Reported measurements

Q: What superconducting temperature has been measured for Nb0.7Ti0.3?
A: 9.9 K.

Q: What superconducting temperature has been measured for TlBa2CaCu2O7 (film, 1212, in situ growth, after 800 C ex situ anneal)?
A: 95 K.

Task: give the experimental result for BSr2Ca4Cu5O13 (tetragonal, oxygen content 13+delta).
Answer: superconducting temperature 85 K

Task: give the experimental result for Bi2Sr2Ca3Cu4O12 (film, 2234, sputtered layer-by-layer, postannealed in O2).
Answer: superconducting temperature 90 K

Q: What superconducting temperature has been measured for B4LuRh4 (B4LuRh4 type)?
A: 6.2 K.

Q: What superconducting temperature has been measured for Dy0.6Lu0.4Ni2B2C (polycrystal, approximate value)?
A: 6 K.

Task: give the experimental result for YbGa1.26Si0.74 (P6/mmm, polycrystal, AlB2 type, onset, 90% of resistivity at 3 K, zero field).
Answer: superconducting temperature 2.1 K

Q: What superconducting temperature has been measured for YC2 (I4/mmm, CaC2 type)?
A: 4 K.

Task: give the experimental result for Nb0.75Ti0.25N0.83C0.02 (Fm-3m, B1 (NaCl), onset; metal ratio nominal, N and C contents analysed).
Answer: superconducting temperature 17 K

Task: give the experimental result for MgB2 (film, 10 nm thick film on 6H-SiC).
Answer: superconducting temperature 37 K

Task: give the experimental result for Ti0.975V0.025 (polycrystal, α (hcp), equilibrium α-phase, annealed 2 h at 650 °C).
Answer: superconducting temperature 1.4 K

Task: give the experimental result for TlMo6S8 (hR15).
Answer: superconducting temperature 8.7 K

Q: What superconducting temperature has been measured for Bi2Sr2CaCu2O8 (film, Bi-2212, onset, partial-melt thick film on Ag-alloy tape, slightly over-oxygenated)?
A: 86 K.

Task: give the experimental result for Mo0.65Re0.35 (Pm-3n, A15).
Answer: superconducting temperature 15 K

Task: give the experimental result for Co4Sc5Si10 (tP38).
Answer: superconducting temperature 5 K

Task: give the experimental result for V3Au (Pm-3n, A15, partly disordered, order parameter S = 0.8).
Answer: superconducting temperature 0.7 K